Laboratory data

SnBr2 (298 K) | experimental | formation enthalpy -264.8 kJ/mol